Measured properties

Measurements on Li10GeP2S11.7O0.3 (Li10GeP2S12 type, for Li) yield an activation energy of ionic conduction of 14.5 kJ/mol.

By experiment, one obtains for (Y2O3)0.095(ZrO2)0.905 (low-temperature regime, before high-temperature crossover, for O) an activation energy of ionic conduction of 111.9 kJ/mol.

By experiment, one obtains for Ag3SBr (for Ag) an activation energy of ionic conduction of 23 kJ/mol.

By experiment, one obtains for NaAlSi3O8 (powder, high albite, cold-pressed powder, 10 kHz, prepared at 800 C and 1 kb H2O, ionic mechanism favoured but not proven, 673 to 1173 K) an activation energy of ionic conduction of 70 kJ/mol.

Measurements on NaCl (for Na) yield an activation energy of ionic conduction of 169 kJ/mol.

Measurements on Li3Zn0.5Nb2O7 (polycrystal, above 160 °C, for Li) yield an activation energy of ionic conduction of 31 kJ/mol.

Measurements on (ZrO2)0.9(Sm2O3)0.1 (fluorite, for O) yield an activation energy of ionic conduction of 92 kJ/mol.

By experiment, one obtains for Li2.25C0.75B0.25O3 (polycrystal, for Li) an activation energy of ionic conduction of 56 kJ/mol.

Measurements on Li5La3Ta2O12 (polycrystal, garnet-related, for Li) yield an activation energy of ionic conduction of 54 kJ/mol.

Measurements on NaAl11O17 (beta alumina, from sigma*T Arrhenius fit, for Na, 123 to 1093 K) yield an activation energy of ionic conduction of 15.8 kJ/mol.

Measurements on (CeO2)0.9(Sm2O3)0.1 (for O, 773 to 973 K) yield an activation energy of ionic conduction of 68 kJ/mol.

Measurements on NaCl (extrinsic, for Na) yield an activation energy of ionic conduction of 82 kJ/mol.

By experiment, one obtains for NaAl11O17 (β-alumina, approximate value, for Na, in the basal plane) an activation energy of ionic conduction of 17 kJ/mol.

By experiment, one obtains for NH4H2PO4 (I-42d, I (tetragonal), from electrical conductivity) an activation energy of ionic conduction of 53.2 kJ/mol.

By experiment, one obtains for Li7P3S11 (glass-ceramic, for Li) an activation energy of ionic conduction of 17 kJ/mol.

By experiment, one obtains for KAlSi3O8 (powder, cold-pressed powder, 10 kHz, prepared at 600 C and 1 kb H2O, ionic mechanism favoured but not proven, 673 to 1173 K) an activation energy of ionic conduction of 82 kJ/mol.

Measurements on (ZrO2)0.9(Yb2O3)0.1 (fluorite, for O) yield an activation energy of ionic conduction of 82 kJ/mol.

By experiment, one obtains for LiCl(H2O) (on cooling, for Li) an activation energy of ionic conduction of 74 kJ/mol.

Measurements on LiBr(H2O) (on heating, for Li) yield an activation energy of ionic conduction of 67 kJ/mol.

By experiment, one obtains for LiSbO3 (film, randomly oriented sol-gel film with fine pores, for Li, 773 to 873 K) an activation energy of ionic conduction of 83.9 kJ/mol.

By experiment, one obtains for Li10SiP2S12 (for Li) an activation energy of ionic conduction of 19.5 kJ/mol.

Measurements on Li3PS4 (amorphous, film, pulsed laser deposited from Li2S-excess target, for Li) yield an activation energy of ionic conduction of 45 kJ/mol.

Measurements on NaBr (intrinsic) yield an activation energy of ionic conduction of 168 kJ/mol.

Measurements on Li0.9Sc0.9Zr0.1O2 (ceramic, total conductivity, bulk plus grain boundary, for Li) yield an activation energy of ionic conduction of 88 kJ/mol.